Experiments find that LiNbO3 (pure shear mode, along Cartesian y axis) has a transverse speed of sound of 3940 m/s.
Experiments find that Ca (Fm-3m, α (Cu type, fcc)) has a transverse speed of sound of 2210 m/s.
Experiments find that Mo has a transverse speed of sound of 3350 m/s.
Experiments find that Ti (P63/mmc, hcp) has a transverse speed of sound of 2920 m/s.
Experiments find that Cs (Im-3m, bcc) has a transverse speed of sound of 590 m/s.
Experiment gives KBr (polarised in the XY plane, along [1-10], along [110]) a transverse speed of sound of 2300 m/s.
Experiments find that LiNa5Mo9O30 (polarised along a, along b) has a transverse speed of sound of 1280 m/s.
Experiment gives SiO2 (polarized parallel to x, along BC direction) a transverse speed of sound of 5060 m/s.
Experiments find that In (polarised in (001) plane, from elastic constants and density, along [001]) has a transverse speed of sound of 946 m/s.
Experiment gives Ti3SiC2 (312 MAX phase) a transverse speed of sound of 5570 m/s.
Experiment gives BaSnO3 (ceramic, cubic) a transverse speed of sound of 3810 m/s.
Experiment gives Nb (293 K) a transverse speed of sound of 2090 m/s.
Experiment gives Pb a transverse speed of sound of 750 m/s.
Experiment gives Mg1.8Fe0.2SiO4 (Fd-3m, ringwoodite, hydrous, about 1 wt% H2O, along [111], 298 K) a transverse speed of sound of 5180 m/s.
Experiments find that Sr (Fm-3m, α (Cu type, fcc)) has a transverse speed of sound of 1520 m/s.
Experiment gives Si (Fd-3m, diamond, along [100], 298 K) a transverse speed of sound of 5810 m/s.
Experiment gives MgO (along [100]) a transverse speed of sound of 6600 m/s.
Experiment gives SiC (ceramic, sintered plate, average of nine points) a transverse speed of sound of 7220 m/s.
Experiment gives PuO2 a transverse speed of sound of 2870 m/s.